As measured, LaCo2P2 (I4/mmm, ThCr2Si2 type) is found to have a Curie temperature of 103 K.
CoCrFeO4 (Fd-3m, spinel) was studied experimentally, and its Curie temperature equals 430 K.
Fe2CrAl (B2 type, disordered) was studied experimentally, and its Curie temperature equals 348 K.
Sm1.5Gd0.5Fe17N3 (R-3m, powder, Th2Zn17 type) was studied experimentally, and its Curie temperature equals 707 K.
As measured, ErAl1.70Ni0.30 is found to have a Curie temperature of 28.5 K.
Y1.8Ca1.1Sm0.1Ge1.1Fe3.9O12 (Ia-3d, film, garnet, LPE film, nominal composition) was studied experimentally, and its Curie temperature equals 443 K.
AgNpO2(SeO3) (β, onset of magnetic ordering) was studied experimentally, and its Curie temperature equals 7 K.
As measured, Sr14MnSb11 (I41/acd, Ca14AlSb11 type) is found to have a Curie temperature of 45 K.
CoVSb was studied experimentally, and its Curie temperature equals 58 K.
CeSi1.83 (tetragonal) was studied experimentally, and its Curie temperature equals 5.5 K.
As measured, Fe3O4 (magnetite, spinel) is found to have a Curie temperature of 858 K.
As measured, Eu0.8Sr0.2S0.5Se0.5 is found to have a Curie temperature of 5.4 K.
As measured, Pr0.65Sr0.3Ca0.05MnO3 (Pnma, polycrystal, orthorhombic perovskite, in 0.05 T) is found to have a Curie temperature of 261 K.
As measured, MnNiSi (powder, orthorhombic Co2P type) is found to have a Curie temperature of 616 K.
As measured, Ni3Fe (atomically disordered above order-disorder transition) is found to have a Curie temperature of 863 K.
Mn1.08Al (metastable) was studied experimentally, and its Curie temperature equals 646 K.
Co61.6Fe4.2Ni2.2Si12B20 (amorphous, melt-quenched ribbon, water quenched) was studied experimentally, and its Curie temperature equals 480 K.
As measured, Y2Fe14BH4.8 is found to have a Curie temperature of 610 K.
PuSb (Fm-3m, NaCl type, transition from another magnetically ordered phase that sets in near 90 K) was studied experimentally, and its Curie temperature equals 65 K.
TbFe4As12 (Im-3, polycrystal, filled skutterudite, ferromagnetic-like transition, ferrimagnetic or canted) was studied experimentally, and its Curie temperature equals 38 K.
Eu0.85Gd0.15Se (polycrystal) was studied experimentally, and its Curie temperature equals 27 K.
Al0.89Mn1.11 was studied experimentally, and its Curie temperature equals 653 K.
As measured, SmFe10Ti2 (approximate) is found to have a Curie temperature of 590 K.
As measured, Rb2CrCl4 (K2NiF4 type, varies with sample preparation) is found to have a Curie temperature of 57 K.
Tb0.4Dy0.6Al2 (in a field of 19 kOe) was studied experimentally, and its Curie temperature equals 94 K.
Pd3Fe was studied experimentally, and its Curie temperature equals 540 K.
As measured, NdPt2 (Laves phase) is found to have a Curie temperature of 6.7 K.
As measured, Tb0.2Dy0.8Al2 (in 19 kOe field) is found to have a Curie temperature of 80 K.
LaMnO3.12 (perovskite, approximate, cation-deficient) was studied experimentally, and its Curie temperature equals 170 K.
As measured, Ni45.6Mn32.0Ga22.4 is found to have a Curie temperature of 376 K.
As measured, NpC (antiferromagnetic between 220 and 320 K) is found to have a Curie temperature of 220 K.
YCo11Ti was studied experimentally, and its Curie temperature equals 940 K.